Measured properties

- NH4H2PO4 (at the phase transition temperature, 147 K): unit cell (measured) a = 7.471 Å, c = 7.537 Å
- AgCd (Pm-3m, CsCl type): unit cell (measured) a = 3.32 Å
- Ca4Al2O6(NO3)2(H2O)8 (R-3c, 6R, 343 K): unit cell (measured) a = 5.731 Å, c = 48.32 Å
- Fe0.5Ni0.5Sb2 (loellingite): unit cell (measured) a = 5.642 Å, b = 6.44 Å, c = 3.385 Å
- CaMg4Al5B3Si6O27(OH)4 (R3m, uvite (tourmaline), 298 K): unit cell (measured) a = 15.86 Å, c = 7.19 Å
- DyMn2 (P63/mmc, MgZn2 type (C14)): unit cell (measured) a = 5.356 Å, c = 8.744 Å
- NaK2Bi(NO2)6 (Fm-3, K3Co(NO2)6 type): unit cell (measured) a = 10.88 Å
- K2PdCl6 (cubic): unit cell (measured) a = 9.74 Å
- Ca(UO2)2(SiO3OH)2(H2O)5 (uranophane (alpha)): unit cell (measured) a = 15.909 Å, b = 7.002 Å, c = 6.665 Å
- KTbO2 (R-3m, powder, α-NaFeO2 type): unit cell (measured) a = 3.49 Å, c = 18.61 Å
- ZnSb (orthorhombic): unit cell (measured) a = 6.218 Å, b = 7.741 Å, c = 8.115 Å
- CsCN (CsCl type): unit cell (measured) a = 4.25 Å
- K2PbNi(NO2)6 (J2_1 or related): unit cell (measured) a = 10.55 Å
- NaGdSe2 (R-3m, NaFeO2 type): unit cell (measured) a = 4.166 Å, c = 20.82 Å
- Fe2.72Si0.28O4 (Fd-3m, spinel): unit cell (measured) a = 8.374 Å
- Lu(Ti0.5Mo0.5)O4 (I41/a, scheelite): unit cell (measured) a = 5.039 Å, c = 10.955 Å
- NiTe2 (P-3m1, melonite): unit cell (measured) a = 3.843 Å, c = 5.265 Å
- BMn4 (oF40): unit cell (measured) a = 14.53 Å, b = 7.293 Å, c = 4.209 Å
- Mg23Th6 (β, fcc, precipitate in Mg alloy): unit cell (measured) a = 14.3 Å
- Mg3(PO4)2 (sarcopside): unit cell (measured) a = 10.25 Å, b = 4.72 Å, c = 5.92 Å
- SrNaPO4 (β-K2SO4 type): unit cell (measured) a = 7.33 Å, b = 5.4 Å, c = 9.57 Å
- HgK (aP8): unit cell (measured) a = 6.59 Å, b = 6.76 Å, c = 7.06 Å
- ZnS (SiC-type polytype, c = 46.79 A): unit cell (measured) a = 3.822 Å, c = 46.79 Å
- EuC6 (stage 1, two-layer repeat): unit cell (measured) c = 9.745 Å
- NbSi2 (hexagonal): unit cell (measured) a = 4.78 Å, c = 6.56 Å
- Li2PrP2 (hexagonal): unit cell (measured) a = 4.19 Å, c = 6.835 Å
- Ba3.6Sr0.9Nd9Ti18O54 (ceramic, subcell, ignoring doubled c): unit cell (measured) c = 3.841 Å
- CuSm3SnS7 (hexagonal): unit cell (measured) c = 6.08 Å
- ZnYb2S4 (olivine type): unit cell (measured) a = 13.261 Å, b = 7.718 Å, c = 6.278 Å
- ZrMn2 (P63/mmc): unit cell (measured) a = 5.036 Å
- RbO2 (C11a, face-centred tetragonal cell): unit cell (measured) a = 5.98 Å, c = 7 Å
- Na0.52Ca0.48Al1.48Si2.52O8 (andesine (high-temperature)): unit cell (measured) a = 8.176 Å, b = 12.879 Å, c = 7.107 Å